Laboratory data

| formula | diffusion prefactor D0 [cm²/s], measured |
|---|---|
| Cu2O (vacancy diffusion, stated for up to 200 °C, for O) | 0.0065 |